| composition | density [g/cm³], measured |
|---|---|
| PuH2 (Fm-3m, CaF2 type) | 10 |